formula, source, density [g/cm³]
I2O5, measured, 5.08
Fe0.827Ni0.173, measured, 7.962
CaMg(CO3)2 (dolomite), measured, 2.89
Na7Ca(Al6Si6O24)(S5)Cl (bystrite), measured, 2.43
"H2O (hexagonal ice, X-ray density, 200 K)", measured, 0.927
"Mg(UO2)2(AsO4)2(H2O)10 (P42/n, novacekite II, X-ray density)", measured, 3.28
"Ni (fcc, X-ray density from lattice constant and atomic weight, 293 K)", measured, 8.908
CaMg4Al5B3Si6O29(H2O)2 (uvite), measured, 3.05
Li2B4O7, measured, 2.42
Fe2B (body-centered tetragonal), measured, 7.43
"Rh4Si5 (P21/m, Rh4Si5 type)", measured, 7.32
"Rb2PbO3 (Pnma, directly measured, not X-ray density)", measured, 5.69
"FeS2 (pyrite, natural mineral)", measured, 4.9
Ba(OH)2(H2O)1, measured, 3.74
ZnFe2O4 (franklinite), measured, 5.21
"WO2.98 (monoclinic, X-ray density)", measured, 7.22
PbF2 (cubic), measured, 7.75
CaNH4PO4(H2O)7 (288 K), measured, 1.561
NiAs (hexagonal), measured, 7.57
"SiO2 (amorphous, fused quartz, 99.8% silica)", measured, 2.2
"SrCO3 (Pnma, strontianite, X-ray density from cell)", measured, 3.785
"SnSe (theoretical (X-ray) density, 300 K)", measured, 6.179
"HgS (metacinnabar, 298 K)", measured, 7.711
"KNa3Al4Si4O16 (nepheline, hexagonal, 298 K)", measured, 2.571